Laboratory data

By experiment, one obtains for NaBSi3O8 (P-1, reedmergnerite, from X-ray cell) a density of 2.8 g/cm³.
Measurements on SmFeO3 (Pnma, orthorhombic) yield a density of 7.3 g/cm³.
Measurements on LuAlO3 (Ce-doped scintillator) yield a density of 8.4 g/cm³.
Measurements on Mo (fiber or wire, from specific gravity) yield a density of 10 g/cm³.
Measurements on Y2O3 (body-centred cubic) yield a density of 5 g/cm³.
By experiment, one obtains for Ca3Fe2Si3O12 (Ia-3d, garnet, demantoid) a density of 3.8 g/cm³.
By experiment, one obtains for Ca14Nb2(Si2O7)4O6F2 (Pc, niocalite, calculated from X-ray cell) a density of 3.3 g/cm³.
Measurements on ThO2 (Fm-3m, fluorite, X-ray density, 299 K) yield a density of 10 g/cm³.
Measurements on Bi (R-3m, rhombohedral A7, 298 K) yield a density of 9.8 g/cm³.
Measurements on TlBr (BCC, 300 K) yield a density of 7.6 g/cm³.
By experiment, one obtains for LiAl(MoO4)2 (P-1, X-ray density) a density of 3.8 g/cm³.
Measurements on Pu2C3 (body-centred cubic, theoretical (X-ray) density) yield a density of 13 g/cm³.
By experiment, one obtains for Os (P63/mmc, polycrystal, hcp, arc-melted button) a density of 23 g/cm³.
Measurements on NaNO3 (given as specific gravity) yield a density of 2.3 g/cm³.
Measurements on Ho2Si2O7 (powder, type C (monoclinic), 293 K) yield a density of 5.6 g/cm³.
Measurements on Mn5Si3 yield a density of 6 g/cm³.
By experiment, one obtains for Al2O3(H2O)3 (specific gravity, 293 K) a density of 2.4 g/cm³.
Measurements on Ca(Y0.5Nb0.5)O3 (perovskite-type) yield a density of 4.6 g/cm³.
By experiment, one obtains for Mn3Al2(SiO4)3 (spessartite, printed as specific gravity of mineral) a density of 4.2 g/cm³.
Measurements on KFe(SO4)2(H2O)12 yield a density of 1.8 g/cm³.
Measurements on K3NaFeCl6 (rinneite, trigonal) yield a density of 2.4 g/cm³.
Measurements on Pb (specific gravity of solid metal) yield a density of 11 g/cm³.
By experiment, one obtains for AgTlSe (Pnma, TiNiSi type) a density of 8.9 g/cm³.
Measurements on K2MnCl4(H2O)2 (I4/mmm, tetragonal) yield a density of 2.2 g/cm³.
By experiment, one obtains for MnPtCl6(H2O)6 (trigonal) a density of 2.7 g/cm³.
Measurements on LiTaO3 (293 K) yield a density of 7.5 g/cm³.
By experiment, one obtains for CuZn2(AsO4)2 (P-1, stranskiite, from X-ray cell) a density of 5.1 g/cm³.
By experiment, one obtains for AgMg(H2O)2BP2O8(H2O) (hexagonal, X-ray density from cell) a density of 3.1 g/cm³.
Measurements on CaAl12O19 yield a density of 3.8 g/cm³.
Measurements on KI (273 K) yield a density of 3.1 g/cm³.
Measurements on Po (293 K) yield a density of 9.3 g/cm³.
By experiment, one obtains for Ge (given as specific gravity, 298 K) a density of 5.3 g/cm³.